Laboratory data

composition & method & refractive index \\
\hline
SiC (at 589 nm, hexagonal, along c) & experiment & 2.697 \\
Fe(SO4)(OH)(H2O)2 (at 589 nm, butlerite, natural, Arizona, greatest principal value) & experiment & 1.731 \\
SiO2 (at 589 nm, low quartz (β-quartz in the source's naming), in the basal plane) & experiment & 1.544 \\
InP (at 300000 nm, printed as square root of permittivity) & experiment & 3.54 \\